Measured properties

Researchers measured Ag (Fm-3m) and found that its heat capacity is 25.53 J/(mol K). When CuS (298 K) is measured, the heat capacity is 47.64 J/(mol K).